The valence and conduction bands of B (β-rhombohedral) are separated by about 1.56 eV. LaPd2B2C has no bandgap: it is a metal.